When H8.5Cs4.5Al13Si83O192 (Im-3m, powder, zeolite ZK-5, deuterated, sample DZK500) is measured, the unit cell is a = 18.633 Å. Researchers measured MnB (orthorhombic) and found that its unit cell is a = 2.956 Å.